Values from experiment

When Ti0.88Al0.12 (β, interdiffusion, for Al, 1256 to 1523 K) is measured, the activation energy of diffusion is 106.8 kJ/mol.
Researchers measured Ag0.4718Mg0.5282 (polycrystal, for Ag, 773 to 973 K) and found that its activation energy of diffusion is 153.7 kJ/mol.
Researchers measured Ti (α, for H, 500 to 1100 K) and found that its activation energy of diffusion is 57.74 kJ/mol.
Researchers measured Li (polycrystal, for Ag, 340 to 434 K) and found that its activation energy of diffusion is 53.72 kJ/mol.
When W (for Os, 2105 to 2928 K) is measured, the activation energy of diffusion is 538.4 kJ/mol.
Researchers measured Ag (for Te, 650 to 1169 K) and found that its activation energy of diffusion is 154.7 kJ/mol.
When Ti0.98Al0.02 (chemical diffusion, for Al, 1256 to 1523 K) is measured, the activation energy of diffusion is 91.8 kJ/mol.
When Ce (Fm-3m, γ (fcc, A1), for Ce, 801 to 965 K) is measured, the activation energy of diffusion is 153.2 kJ/mol.
When Fe (α, for S, 973 to 1173 K) is measured, the activation energy of diffusion is 232 kJ/mol.
Researchers measured Si (amorphous, film, effective diffusion in hydrogenated amorphous Si, trap-limited, for H, 673 to 853 K) and found that its activation energy of diffusion is 122 kJ/mol.
Researchers measured Nb (bcc, for O) and found that its activation energy of diffusion is 112.6 kJ/mol.
When Au0.95Pt0.05 (intrinsic diffusion in a concentration gradient, for Pt) is measured, the activation energy of diffusion is 226.1 kJ/mol.
When Si (for As) is measured, the activation energy of diffusion is 405 kJ/mol.
When Au (for Te, 908 to 1145 K) is measured, the activation energy of diffusion is 141 kJ/mol.
Researchers measured ZrO2 (monoclinic, lattice diffusion, separated from surface diffusion, for O) and found that its activation energy of diffusion is 87 kJ/mol.
Researchers measured ThO2 (Fm-3m, fluorite, extrinsic, for O) and found that its activation energy of diffusion is 74 kJ/mol.
Researchers measured Pb (dilute, for Pt) and found that its activation energy of diffusion is 42 kJ/mol.
When U0.3Zr0.7 (γ, chemical interdiffusion, for U-Zr, 1223 to 1348 K) is measured, the activation energy of diffusion is 124.4 kJ/mol.
When V (for V, 1150 to 1600 K) is measured, the activation energy of diffusion is 308 kJ/mol.
Researchers measured Se (for Te, 490 K) and found that its activation energy of diffusion is 39.6 kJ/mol.
When Al0.9985Si0.0015 (polycrystal, for Zn, 673 to 837 K) is measured, the activation energy of diffusion is 120.2 kJ/mol.
When Zr0.961Sn0.039 (β, 5.0 wt% Sn, N solid solution range, for N, 1373 to 1763 K) is measured, the activation energy of diffusion is 123.1 kJ/mol.
When Pt (polycrystal, for Fe, 1273 to 1673 K) is measured, the activation energy of diffusion is 243.4 kJ/mol.
Researchers measured Zr0.85Ca0.15O1.85 (Fm-3m, fluorite, oxygen vacancy migration, for O) and found that its activation energy of diffusion is 120 kJ/mol.